{"formula": "Fe (Fm-3m, γ (fcc), coherent precipitates in Cu matrix, approximate value, for Fe)", "source": "measured", "hyperfine field [T]": 2}